Q: What Vickers hardness has been measured for Rh0.38Cu0.62 (microhardness HV0.02)?
A: 304 kgf/mm².